| formula | melting point [°C], experimental |
|---|---|
| NbO | 1940 |
| Gd4GeO8 (incongruent, with decomposition) | 1650 |
| Sr(PO3)2 | 1000 |
| SmI3 (R-3, FeCl3 type) | 850 |
| KCl | 772 |
| FeF3 | 1100 |
| Na2CrO4(H2O)10 | 16 |
| Sm2S3 (I-43d, γ, Th3P4-defect structure) | 1750 |
| S (α, varies because β-sulfur forms) | 113 |
| NaOCN | 550 |
| HgBr (above the 1 atm sublimation temperature) | 407 |
| Cu2CdSiTe4 (tetragonal, incongruent) | 657 |